When Al (for Al-Al, 298 K) is measured, the bond length is 2.9 Å.
When NH4HF2 (orthorhombic, across N-H-F hydrogen bond, for N-F) is measured, the bond length is 2.8 Å.
When VS4 (C2/c, VS4 type, monoclinic I2/c, S(3)-S(4) pair, for S-S) is measured, the bond length is 2 Å.
When YCrO3 (Pnma, GdFeO3-type perovskite, mean over the BO6 octahedron, for Cr-O) is measured, the bond length is 2 Å.
When EuFeO3 (Pnma, powder, orthorhombic perovskite, Pbnm setting, shortest Fe-O, to O(1), for Fe-O) is measured, the bond length is 2 Å.
When KBrO3 (R3m, for K-O) is measured, the bond length is 2.9 Å.
When K2BaNi(NO2)6 (for N-O) is measured, the bond length is 1.2 Å.
When Fe2O3 (R-3c, corundum, mean M-O distance, six-coordinate metal, for Fe-O) is measured, the bond length is 2 Å.
When In4Te3 (orthorhombic, for In-In) is measured, the bond length is 2.8 Å.
Researchers measured Al4CoLa (Pmma, orthorhombic, for Co-Al) and found that its bond length is 2.3 Å.
When Gd12I17C6 (for C-C) is measured, the bond length is 1.4 Å.
Researchers measured NaNO2 (for Na-N, 298 K) and found that its bond length is 2.6 Å.
Researchers measured FeS2 (pyrite, for S-S) and found that its bond length is 2.2 Å.
When Ba3Si4Ta6O26 (shortest Si-O, Si-O(4), for Si-O) is measured, the bond length is 1.6 Å.
Researchers measured Sb2O3(SO3)2 (shortest Sb(III)-O distance, for Sb-O) and found that its bond length is 1.9 Å.
When Zr70Ni10Pt20 (icosahedral quasicrystal, for Zr-Zr) is measured, the bond length is 3.3 Å.
Researchers measured PdAs2 (Pa-3, pyrite type, for Pd-As) and found that its bond length is 2.5 Å.
Researchers measured Tl2Ba2CuO6 (Cmce, powder, orthorhombic Tl-2201, for Ba-O, 298 K) and found that its bond length is 2.7 Å.
Researchers measured GeS2 (high-temperature phase, tetrahedral metal coordination, for Ge-S) and found that its bond length is 2.2 Å.
When Ta (for Ta-Ta) is measured, the bond length is 2.9 Å.
When SnSe (Pnma, SnS type, for Sn-Se) is measured, the bond length is 2.8 Å.
Researchers measured MnLa3AlS7 (P63, mean over the S octahedron, for Mn-S) and found that its bond length is 2.6 Å.
When PbO (P4/nmm, red PbO (B10 type), for Pb-O) is measured, the bond length is 2.3 Å.
When CuPbAsS3 (seligmannite, longest of 4 bonds, for Cu-S) is measured, the bond length is 2.4 Å.
Researchers measured Mo6Te8 (R-3, rhombohedral, shortest intracluster distance, within Mo3 triangle, for Mo-Mo) and found that its bond length is 2.7 Å.
Researchers measured PbZrF6 (β-BaZrF6 type, shorter Zr-F(B) bonds of ZrF8 dodecahedron, for Zr-F) and found that its bond length is 2 Å.
When K4OBr2 (I4/mmm, anti-K2NiF4 type, for K-O) is measured, the bond length is 2.6 Å.
Researchers measured Mg2SiO4 (β-spinel, average distance, for Mg-O) and found that its bond length is 2.1 Å.
Researchers measured Mg0.3Fe0.7SiO3 (ferrohypersthene (orthopyroxene), mean of 4 bonds, SiA site, for Si-O) and found that its bond length is 1.6 Å.
Researchers measured AgCl (for Ag-Cl) and found that its bond length is 2.8 Å.
Researchers measured Fe (Fm-3m, γ, fcc, for Fe-Fe, 1223 K) and found that its bond length is 2.6 Å.
Researchers measured MgSO4(H2O)4 (weak bifurcated water-sulfate bond, for O-H) and found that its bond length is 0.93 Å.